Reported measurements

formula, source, activation energy of diffusion [meV]
"Ti64Co32H89.2 (Fd-3m, E93, for H, 210 to 290 K)", experimental, 225
Ti0.8Zr0.2CrMnH3 (for H), experimental, 220
"LaNi5H6 (β, for H, 230 to 320 K)", experimental, 248
"Cu (Fm-3m, fcc, for D)", experimental, 382
LaNiCu4H3 (for H), experimental, 381
"Ti64Co28Fe4H91.1 (Fd-3m, E93, for H, 210 to 290 K)", experimental, 225
"Mg2NiH3.85 (β, for H, 210 to 460 K)", experimental, 534
"Ti2FeO0.3H2.44 (Fd-3m, E93, for H, 200 to 290 K)", experimental, 161
"Ni (dilute concentration, for H)", experimental, 409
"Nb (Im-3m, bcc, for T)", experimental, 135